Researchers measured Pt0.2Au0.8 (4f7/2, for Pt) and found that its core-level binding energy is 70.6 eV.
When Sc2O3 (Sc 2p3/2, for Sc) is measured, the core-level binding energy is 402.8 eV.
Researchers measured Bi3.65Nd0.35Ti3O12 (film, 2p3/2, for Ti) and found that its core-level binding energy is 457.83 eV.
When TiO2 (I41/amd, film, anatase, O 2s, for O) is measured, the core-level binding energy is 22.8 eV.
When Pd0.246Ag0.754 (3d3/2, for Ag) is measured, the core-level binding energy is 373.7 eV.
Researchers measured SiO2 (amorphous, 2p, cleaned unmodified silica slide, for Si) and found that its core-level binding energy is 103.6 eV.
When Ni70Au30 (4d3/2, for Au) is measured, the core-level binding energy is 352.7 eV.
Researchers measured Cu3BiS3 (wittichenite, 4d5/2, before surface cleaning, for Bi) and found that its core-level binding energy is 441.63 eV.
Researchers measured K2PtCl4 (4f7/2, for Pt) and found that its core-level binding energy is 74.4 eV.
Researchers measured Sc (2p1/2, relative to Fermi level, for Sc) and found that its core-level binding energy is 403.6 eV.
When Na4Al3Si3O12Cl (sodalite, 2p, Si/Al 1.05, for Al) is measured, the core-level binding energy is 73.6 eV.
When Ru (4p3/2, for Ru) is measured, the core-level binding energy is 43.2 eV.
Researchers measured ZnSO4(H2O)7 (2p3/2, for Zn) and found that its core-level binding energy is 1021.5 eV.
When ZnO (2s, for Zn) is measured, the core-level binding energy is 1195 eV.
Researchers measured Sb (3d5/2, relative to Fermi level, for Sb) and found that its core-level binding energy is 527.75 eV.
When Au (polycrystal, 4f7/2, energy-scale calibration reference, clean foil, for Au) is measured, the core-level binding energy is 84 eV.
When Ra (5d5/2, for Ra) is measured, the core-level binding energy is 68 eV.
Researchers measured K2Fe4O7 (powder, hexagonal, 2p3/2, for Fe) and found that its core-level binding energy is 711.3 eV.
Researchers measured TiO2 (film, anatase, 1s main peak, annealed in Ar at 550 C, mainly anatase with little rutile, for O) and found that its core-level binding energy is 530.2 eV.
Researchers measured In2O3 (film, O 1s, component from oxygen-vacancy zone, for O) and found that its core-level binding energy is 531.6 eV.
When Tl2CO3 (4f7/2, for Tl) is measured, the core-level binding energy is 120.9 eV.
When KPF6 (2p3/2, charging-corrected, relative to vacuum, for K) is measured, the core-level binding energy is 299.3 eV.
Researchers measured SiC (film, 3C, C 1s, SiC layer on Si(111) under graphitic carbon, for C) and found that its core-level binding energy is 283.3 eV.
Researchers measured AlF3 (R-3c, powder, α, 1s, main component, charge reference C 1s 285 eV, for F) and found that its core-level binding energy is 687.2 eV.
Researchers measured Co2O3 (2p1/2, for Co) and found that its core-level binding energy is 794.4 eV.
When LiF (1s, for Li) is measured, the core-level binding energy is 56.5 eV.
Researchers measured Ga (M3 (3p3/2), for Ga) and found that its core-level binding energy is 103 eV.
When Xe (solid, N3 (4p3/2), frozen solid, for Xe) is measured, the core-level binding energy is 140 eV.
Researchers measured Rh2O3 (3d5/2, standard sample, for Rh) and found that its core-level binding energy is 308.3 eV.
When ZrO2 (amorphous, film, 1s, for O) is measured, the core-level binding energy is 530.2 eV.
When C (amorphous, film, diamond-like carbon, C 1s, sp3 component of peak fit, for C) is measured, the core-level binding energy is 285.2 eV.
When SrF2 (1s, relative to Fermi level, C 1s at 284.0 eV, for F) is measured, the core-level binding energy is 686 eV.